Reported measurements

Measurements on Ni5HfB2O10 (Ni5Sn[B2O10] type) yield a unit cell of a = 9.33 Å, b = 6.12 Å, c = 12.33 Å.
Measurements on Na2Pd(OH)6 (P-31m) yield a unit cell of a = 5.8 Å, c = 4.72 Å.